Reported measurements

Cu3Sn (ε, tracer, bulk, for Sn) | experimental | diffusion prefactor D0 7.9e-06 cm²/s
SiC (P63mc, 6H, during high-temperature Al ion implantation, low-concentration tail region, above 1500 C, for Al) | experimental | diffusion prefactor D0 2.84e-08 cm²/s
Nb0.15Zr0.85 (polycrystal, for Nb, 1473 to 1773 K) | experimental | diffusion prefactor D0 0.55 cm²/s
Ni (for H, 623 to 923 K) | experimental | diffusion prefactor D0 0.0067 cm²/s
Ta (polycrystal, for C, 1723 to 2473 K) | experimental | diffusion prefactor D0 0.012 cm²/s
Mo0.1U0.9 (γ, interdiffusion, for Mo, 1123 to 1323 K) | experimental | diffusion prefactor D0 28 cm²/s
Si (for As, 1173 to 1523 K) | experimental | diffusion prefactor D0 22.9 cm²/s
Cr0.69Fe0.31 (for Cr, 1223 to 1523 K) | experimental | diffusion prefactor D0 24.6 cm²/s
NaCl (for Na) | experimental | diffusion prefactor D0 18 cm²/s
TiC0.97 (Fm-3m, rock-salt, for Ti) | experimental | diffusion prefactor D0 44000 cm²/s
Gd (β (bcc), for Gd, 1549 to 1581 K) | experimental | diffusion prefactor D0 0.01 cm²/s
Fe (Im-3m, α, for Cu) | experimental | diffusion prefactor D0 3.9 cm²/s
V0.015Zr0.985 (polycrystal, for Zr, 1166 to 1480 K) | experimental | diffusion prefactor D0 9.3e-05 cm²/s
Tl (cubic, for Tl) | experimental | diffusion prefactor D0 0.7 cm²/s
Co0.938Ni0.062 (polycrystal, contains 0.1-0.2% Mg, for Co, 1483 to 1643 K) | experimental | diffusion prefactor D0 7.4 cm²/s
CdTe (undoped, for Cd) | experimental | diffusion prefactor D0 1.25 cm²/s